Measured properties

| compound | Curie-Weiss temperature [K], experimental |
|---|---|
| HoB12 | -23 |
| Tb (hexagonal, along c) | 195 |
| MnIn0.8Cr1.2S4 (Fd-3m, spinel) | -27 |
| MnSO4 | -18 |